Values from experiment

Task: give the experimental result for Fe (dilute impurity in iron host, for Tb).
Answer: hyperfine field 380 T

Q: What hyperfine field has been measured for Fe2B (approximate, for Fe, 300 K)?
A: 23.5 T.

Task: give the experimental result for Gd3Ni7B2 (2(c) site, for Gd).
Answer: hyperfine field 21.5 T

Task: give the experimental result for Ca3Fe2(SiO4)3 (Ia-3d, andradite, Fe(III), two sextets with similar fields, for Fe, 4.2 K).
Answer: hyperfine field 51.9 T

Task: give the experimental result for LaCo12B6 (Co in domain-wall centre, for Co, 4.2 K).
Answer: hyperfine field 2.65 T

Task: give the experimental result for NiFe2O4 (spinel, octahedral B site, for Fe).
Answer: hyperfine field 55.5 T

Task: give the experimental result for Cu0.5Co0.5Fe1.97Gd0.03O4 (powder, spinel, B (octahedral) site, for Fe, 298 K).
Answer: hyperfine field 49.57 T

Task: give the experimental result for Lu2Fe14B (8j1 site, for Fe, 298 K).
Answer: hyperfine field 24 T

Q: What hyperfine field has been measured for Y2Co14B (8j2 site, for Co, 4.2 K)?
A: 10.9 T.

Task: give the experimental result for Fe (at dilute 161Dy impurity in the host, well-defined high-field component (55%), for Dy).
Answer: hyperfine field 450 T

Q: What hyperfine field has been measured for Y2Fe14B (line at 48.4 MHz, one of two Y sites (4g, 4f), for Y)?
A: 23.2 T.

Task: give the experimental result for Fe(OH)3 (Pmmn, bernalite, natural sample, for Fe, 80.5 K).
Answer: hyperfine field 55.7 T

Task: give the experimental result for Fe2SiO4 (Pnma, fayalite, low temperature, larger-field of two Fe sites (M1, M2), for Fe).
Answer: hyperfine field 32 T

Task: give the experimental result for Y3Al0.2Cr0.2Fe4.6O12 (Ia-3d, powder, garnet, tetrahedral (d) site, for Fe, 298 K).
Answer: hyperfine field 38.6 T

Q: What hyperfine field has been measured for Fe3(PO4)O3 (Fe(III)b site, 66.7% area, for Fe, 4.2 K)?
A: 45.27 T.

Task: give the experimental result for Yb2Ti2O7 (Fd-3m, pyrochlore, at 170Yb nucleus, no long-range magnetic order, for Yb, 0.036 K).
Answer: hyperfine field 115 T

Task: give the experimental result for Fe81.6Si18.4 (Fe site with 4 Fe and 4 Si near neighbours, for Fe).
Answer: hyperfine field 19 T

Q: What hyperfine field has been measured for Mg1.678Fe0.273Mn0.016Ca0.021Ti0.001Cr0.018Si1.982Al0.012O6 (orthopyroxene, Fe2+ at M2 site, magnetic component with spin relaxation, for Fe, 4.2 K)?
A: 12.3 T.

Task: give the experimental result for Y3Co11B4 (3g site, for Co, 4.2 K).
Answer: hyperfine field 2.7 T

Q: What hyperfine field has been measured for Tb3Fe26Cr3 (polycrystal, site group 5 (Fe2, Fe4), for Fe, 4.2 K)?
A: 18.5 T.

Q: What hyperfine field has been measured for Y3Fe5O12 (garnet, tetrahedral Fe3+ site, for Fe)?
A: 39 T.

Task: give the experimental result for Y2Fe14B (4e site, for Fe, 298 K).
Answer: hyperfine field 29 T

Task: give the experimental result for Fe2O3 (R-3c, hematite, corrosion product in mixed deposit, for Fe, 300 K).
Answer: hyperfine field 51.33 T

Q: What hyperfine field has been measured for YCo4B (6i site, for Co, 4.2 K)?
A: 3 T.

Task: give the experimental result for Fe (α, component in Fe-Si powder milled 2-4 days, for Fe, 300 K).
Answer: hyperfine field 32 T

Q: What hyperfine field has been measured for FePt (polycrystal, A1 (disordered fcc), phase in multiphase ribbon annealed at 700 C, for Fe, 298 K)?
A: 28.1 T.

Task: give the experimental result for BaFe2As2 (Fmmm, orthorhombic, for Fe, 77 K).
Answer: hyperfine field 5.23 T

Task: give the experimental result for Fe (dilute impurity in iron host, for Ge).
Answer: hyperfine field 6 T

Task: give the experimental result for Y2Co14B (16k2 site, for Co, 4.2 K).
Answer: hyperfine field 16.58 T

Q: What hyperfine field has been measured for Fe3O4 (magnetite, outer sextet, tetrahedral Fe3+ site; literature value, for Fe, 298 K)?
A: 49 T.

Task: give the experimental result for Ho2Co7B3 (Co 6i1 site, first of two signals, for Co, 4.2 K).
Answer: hyperfine field 8.86 T

Task: give the experimental result for FeOOH (akaganeite, third of three components, for Fe, 77 K).
Answer: hyperfine field 43.7 T